formula & method & bulk modulus [GPa] \\
\hline
Mg (298 K) & experiment & 34 \\
YBa2Cu4O8 (powder, from linear compressibilities up to 0.632 GPa) & experiment & 118 \\
Mn3Mn2Si3O12 (Ia-3d, garnet (blythite), isothermal) & experiment & 152 \\
Ag (from (C11+2C12)/3) & experiment & 104 \\
PbTe (from single-crystal elastic constants, 100 K) & experiment & 44 \\
MgSiO3 (perovskite, K' assumed 4) & experiment & 254 \\
Pd77.5Cu6Si16.5 (amorphous, metallic glass, derived from measured elastic constants, 298 K) & experiment & 165 \\
Si & experiment & 102 \\
Y (hexagonal, Reuss value from single-crystal elastic constants, 300 K) & experiment & 41 \\
Se (298 K) & experiment & 9.1 \\
Fe (α) & experiment & 176 \\
GaSb (beta-Sn type, high-pressure phase, extrapolated to zero pressure) & experiment & 59 \\
Al72Pd19.5Mn8.5 (quasicrystal) & experiment & 122 \\
Sn & experiment & 53 \\
LiIn (Fd-3m, NaTl type) & experiment & 39 \\
SnTe (cubic, from single-crystal elastic constants, 80 K) & experiment & 46 \\
KBr (Fm-3m, rock salt, adiabatic, from single-crystal constants, 300 K) & experiment & 15 \\
InAs (cubic) & experiment & 58 \\
CaCO3 (R-3c, calcite, from measured elastic constants, 160 K) & experiment & 70 \\
SiO2 (P3121, α-quartz) & experiment & 37 \\
P2O5 (amorphous) & experiment & 25 \\
Fe3C (ferromagnetic, third-order Birch-Murnaghan fit) & experiment & 175 \\
NaCl (Fm-3m, rock salt, approximate value) & experiment & 24 \\
Cs2CuCl4 & experiment & 15 \\